Measured properties

[measured] SmNi2B2C (fit with temperature-independent term, for Sm): effective paramagnetic moment = 0.59 μB
[measured] NiF2 (P42/mnm, rutile, approximate, for Ni): effective paramagnetic moment = 3.5 μB